Reported measurements

[measured] FeO (Fm-3m, cubic, Fe1-xO, 298 K): elastic constant C12 = 121 GPa
[measured] Ge (adiabatic, 298 K): elastic constant C12 = 48.2 GPa
[measured] TaC0.9 (Fm-3m, B1): elastic constant C12 = 90 GPa
[measured] SiC (α): elastic constant C12 = 98 GPa